Reported measurements

- Nb2N (β, hexagonal, nitrogen-poor form): unit cell (experimental) a = 3.056 Å, c = 4.955 Å